Laboratory data

formula & method & melting point [°C] \\
\hline
BaO & experiment & 2000 \\
AlSb & experiment & 1080 \\
PBr3 & experiment & -40 \\
NaOH(H2O) & experiment & 64.3 \\
InI & experiment & 364.4 \\
CsCdCl3 & experiment & 545 \\
Ba6Yb2Al4O15 & experiment & 1725 \\
VOCl3 & experiment & -79.5 \\
Au0.85Ni0.15 & experiment & 1010 \\
Sc (hexagonal close packed) & experiment & 1541 \\
Ti2O3 (R-3c, corundum, approximate) & experiment & 1900 \\
TiN & experiment & 3220 \\
Ga3Sc5 (congruent) & experiment & 1430 \\
Ga2O3 (β) & experiment & 1795 \\
Ca3SiO5 & experiment & 2150 \\
K7.2Dy3.6(SO4)9 (congruent) & experiment & 1060 \\
CaUF6 & experiment & 1008 \\
Rb (Im-3m, bcc) & experiment & 40 \\
MgAl2O4 (Fd-3m, spinel, fused grain, 70.6% Al2O3, 28.8% MgO) & experiment & 2135 \\
U & experiment & 1130 \\
Cs3ScF6 & experiment & 1084 \\
ZrB2 & experiment & 3247 \\
BaI2 & experiment & 711 \\
Bi2Sr2CaCu2O8 (powder, DTA peak in Bi-Sr-Ca-Cu oxide/carbonate mixture) & experiment & 890 \\